Values from experiment

Q: What bulk modulus has been measured for Mo (measurement temperature between 1 and 300 K)?
A: 272.5 GPa.

Q: What bulk modulus has been measured for MgO (adiabatic, 1800 K)?
A: 132.7 GPa.

Q: What bulk modulus has been measured for Ni75Al19Nb6 (from single-crystal elastic moduli)?
A: 183 GPa.

Q: What bulk modulus has been measured for Mg2SiO4 (Pnma, olivine, isothermal, Hill average of single-crystal constants, 298 K)?
A: 127.93 GPa.

Q: What bulk modulus has been measured for CaMoO4 (I41/a, powellite, adiabatic, 298 K)?
A: 81 GPa.

Q: What bulk modulus has been measured for Fe3C (cementite, ferromagnetic state, isothermal, 300 K)?
A: 175 GPa.

Q: What bulk modulus has been measured for CdAl2Se4 (tetragonal, chalcopyrite type, 80 K)?
A: 52.1 GPa.

Q: What bulk modulus has been measured for Rh (Fm-3m, fcc)?
A: 271 GPa.

Task: give the experimental result for Ni23.75Co23.75Fe23.75Cr23.75Pd5 (fcc, 3rd-order Birch-Murnaghan fit).
Answer: bulk modulus 186 GPa

Q: What bulk modulus has been measured for Pd?
A: 196.1 GPa.

Q: What bulk modulus has been measured for Fe (α)?
A: 171.2 GPa.

Q: What bulk modulus has been measured for CaF2?
A: 83.6 GPa.

Q: What bulk modulus has been measured for PbTe (Fm-3m, NaCl type, second-order Birch-Murnaghan fit, K' fixed at 4, 295 K)?
A: 45.6 GPa.

Task: give the experimental result for Xe (fcc, low temperature).
Answer: bulk modulus 3.6 GPa

Task: give the experimental result for TlSe (I4/mcm, polycrystal, TlSe type (TlSe I), 298 K).
Answer: bulk modulus 26.8 GPa

Q: What bulk modulus has been measured for Pb (polycrystal, 293 K)?
A: 45.79 GPa.

Task: give the experimental result for Sn (commercial purity).
Answer: bulk modulus 52 GPa

Q: What bulk modulus has been measured for BaF2 (from single-crystal elastic constants, 295 K)?
A: 55.5 GPa.

Q: What bulk modulus has been measured for PbHfO3 (orthorhombic (I))?
A: 142 GPa.

Task: give the experimental result for PbO2 (Pnma, PbCl2 type).
Answer: bulk modulus 225 GPa

Task: give the experimental result for Mg0.95Fe0.05SiO3 (Pnma, bridgmanite, isothermal, K0' = 4).
Answer: bulk modulus 255 GPa

Q: What bulk modulus has been measured for MgAl2O4 (Fd-3m, spinel)?
A: 202 GPa.

Task: give the experimental result for Na (bcc).
Answer: bulk modulus 6.815 GPa

Task: give the experimental result for Ge10Se90 (amorphous, 293 K).
Answer: bulk modulus 10.4 GPa

Q: What bulk modulus has been measured for NaCl (from experimental elastic constants)?
A: 24.73 GPa.

Q: What bulk modulus has been measured for Ni2SiO4 (olivine, adiabatic, Hill average of single-crystal constants, 298 K)?
A: 165.3 GPa.

Q: What bulk modulus has been measured for CaO (isothermal, from adiabatic modulus, 1200 K)?
A: 92.3 GPa.

Task: give the experimental result for Mg2SiO4 (forsterite).
Answer: bulk modulus 120 GPa

Q: What bulk modulus has been measured for Sb (298 K)?
A: 41.1 GPa.

Q: What bulk modulus has been measured for C (diamond)?
A: 420 GPa.

Q: What bulk modulus has been measured for Ca2MgSi2O7 (powder, akermanite, normal (N) structure, zero-pressure value from Birch-Murnaghan fit to high-pressure N structure, K' = 4)?
A: 93.5 GPa.

Task: give the experimental result for W (adiabatic, from single-crystal elastic constants, 273 K).
Answer: bulk modulus 311.5 GPa